## ZnMn2O4 (spinel)
Measured results
Curie-Weiss temperature: -537 K

## DyAs (Fm-3m, NaCl type)
Measured results
Curie-Weiss temperature: 2 K